- Al (at 688.8 nm): refractive index (experimental) 1.83
- Al2SiO5 (Pnnm, at 589 nm, andalusite, average over directions): refractive index (experimental) 1.63
- La3Ga5SiO14 (at 589 nm, langasite, along c, 298 K): refractive index (experimental) 1.921
- CaAl2Si2O8 (at 589 nm, anorthite, average of mineral's range, middle principal value): refractive index (experimental) 1.585
- LiNb0.19Ta0.81O3 (at 800 nm, along c, 293 K): refractive index (experimental) 2.1638
- Mn(OH)2 (P-3m1, pyrochroite, red light, mineral, in the basal plane): refractive index (experimental) 1.723
- Mg6Fe(CO3)(OH)13(H2O)4 (P63/mmc, at 589 nm, brugnatellite, along c): refractive index (experimental) 1.51
- Rb2SeO4 (at 434 nm, orthorhombic, middle principal value): refractive index (experimental) 1.5668
- CuGaF5(H2O)7: refractive index (experimental) 1.45
- Sm2(SO4)3(H2O)8 (at 589 nm, monoclinic, greatest principal value): refractive index (experimental) 1.563
- Al2O3 (film, at 1500 nm, indicative, varies with preparation): refractive index (experimental) 1.651
- Zn2(SeO3)Cl2 (Pccn, at 589 nm, sophiite, middle principal value): refractive index (experimental) 1.726
- Al (at 5000 nm): refractive index (experimental) 8.19
- SrSO4 (at 589 nm, celestine, greatest principal value, 823 K): refractive index (experimental) 1.6203
- Na12Ca3Fe2(Si6O18)2 (Pnnm, at 589 nm, imandrite, least principal value): refractive index (experimental) 1.605
- HIO3 (at 633 nm, α, along [100]): refractive index (experimental) 1.99